Measured properties

In2Te3 (F-43m, high-temperature, sphalerite, 298 K) by measurement -> unit cell a = 6.173 Å
Ba2PrBiO6 (polycrystal, monoclinic B-site ordered double perovskite) by measurement -> unit cell a = 6.204 Å, b = 6.169 Å, c = 8.701 Å
La0.825Sr0.175Ga0.825Mg0.175O3 (R-3c, rhombohedral) by measurement -> unit cell a = 5.535 Å, c = 13.558 Å
Ba3La(PO4)3 (I-43d, powder, eulytite) by measurement -> unit cell a = 10.521 Å
CaMg(AsO4)(OH) (adelite) by measurement -> unit cell a = 7.49 Å, b = 8.96 Å, c = 5.89 Å
GeAsSe by measurement -> unit cell a = 5.062 Å, b = 10.117 Å, c = 11.687 Å
Mo3Re (Pm-3n, β-W type, at 22.3 at.% Re) by measurement -> unit cell a = 5.018 Å
HoZn (Pm-3m, CsCl type) by measurement -> unit cell a = 3.547 Å
CoAl (cubic) by measurement -> unit cell a = 2.854 Å
YbNi4B (P6/mmm, 298 K) by measurement -> unit cell a = 4.935 Å
Fe12Zr2P7 (P-6) by measurement -> unit cell a = 9 Å, c = 3.592 Å
LaMnO3.01 (orthorhombic, GdFeO3 type, Pnma setting, 2.0% Mn4+) by measurement -> unit cell a = 5.74 Å, b = 7.693 Å
ThSi2 (P6/mmm, AlB2 type, high-temperature phase) by measurement -> unit cell a = 4.136 Å, c = 4.126 Å
TlSmS2 (R-3m, alpha-NaFeO2 type) by measurement -> unit cell a = 4.13 Å, c = 22.25 Å
TmIrSn (P-62m, Fe2P type) by measurement -> unit cell a = 7.46 Å, c = 3.77 Å
Cs2PuCl6 (J1_13 type) by measurement -> unit cell a = 7.44 Å, c = 6.04 Å
Cs2S2O6 (K1_2 type) by measurement -> unit cell a = 6.34 Å, c = 11.56 Å
Cu2MnSiS4 (orthorhombic) by measurement -> unit cell c = 6.187 Å
CuAl2 (θ) by measurement -> unit cell a = 6.06 Å, c = 4.87 Å
(K0.43(NH4)0.57)3H(SO4)2 (R-3, 296 K) by measurement -> unit cell a = 5.777 Å, c = 22.098 Å
Au3In (powder, orthorhombic) by measurement -> unit cell a = 5.86 Å, b = 5.17 Å, c = 4.75 Å
TaSe2 (P-3m1, 1T) by measurement -> unit cell c = 6.27 Å
Ni(OH)2 (film, β, outer layer of passive film on Ni(111) in NaOH) by measurement -> unit cell a = 3.2 Å
LiLuO2 (I41/amd, tetragonal, α-LiFeO2 type) by measurement -> unit cell a = 4.37 Å, c = 9.95 Å
TiCu3 (β, Ae, form above 600 C) by measurement -> unit cell a = 2.6 Å, b = 4.54 Å, c = 4.36 Å
SrUO4 (β) by measurement -> unit cell a = 5.492 Å, b = 7.976 Å, c = 8.127 Å
CdSiP2 (I-42d, chalcopyrite, 298 K) by measurement -> unit cell a = 5.678 Å, c = 10.431 Å
PbCuP2O7 (form I, alpha-Ca2P2O7 type) by measurement -> unit cell a = 5.384 Å, b = 8.209 Å, c = 12.559 Å
CdNdTi2O6F (Fd-3m, pyrochlore) by measurement -> unit cell a = 10.24 Å
Zr (Im-3m, β (bcc), phase stable above 865 C) by measurement -> unit cell a = 3.609 Å
ThSe1.1 (Fm-3m, NaCl type, Se-rich phase limit) by measurement -> unit cell a = 5.867 Å
Ag43.4In42.8Eu13.8 (Pa-3, 2/1 approximant, Tsai-type) by measurement -> unit cell a = 25.35 Å